Values from experiment

By experiment, one obtains for CrFeO3 (R-3c, corundum, for Fe, 295 K) a hyperfine field of 429 kOe.

Measurements on NiFe0.5V1.5O4 (polycrystal, spinel, octahedral B site, average field, preliminary, for Ni) yield a hyperfine field of 71 kOe.

By experiment, one obtains for Fe3O4 (Fe2+ (II) site, for Fe, 85 K) a hyperfine field of 470 kOe.

Measurements on FeF3 (P6/mmm, hexagonal tungsten bronze, for Fe) yield a hyperfine field of 560 kOe.

Measurements on Fe0.5Co0.5Si (P213, B20, approximate value, for Fe) yield a hyperfine field of 20 kOe.

By experiment, one obtains for NaFeF4 (for Fe, 70 K) a hyperfine field of 451 kOe.

Measurements on FeB (orthorhombic, at 4.2 or 77 K, for Fe) yield a hyperfine field of 130 kOe.

Measurements on Fe2O3 (powder, maghemite, B (octahedral) site, for Fe, 300 K) yield a hyperfine field of 500 kOe.

Measurements on Fe (Im-3m, polycrystal, bcc, for Fe, 300 K) yield a hyperfine field of 330 kOe.

Measurements on SmIr2 (for Ir, 4.2 K) yield a hyperfine field of 93 kOe.

By experiment, one obtains for NiFe0.5Cr1.5O4 (polycrystal, spinel, octahedral B site, average field, annealed at 600 C, for Ni) a hyperfine field of 49 kOe.

By experiment, one obtains for Fe (bulk metal standard, for Fe) a hyperfine field of 330 kOe.